Measured properties

[lab-measured] KGd(WO4)2 (monoclinic, along [010]): thermal conductivity = 2.2 W/(m K)
[lab-measured] KCr(SO4)2(H2O)12 (273 K): thermal conductivity = 2.1 W/(m K)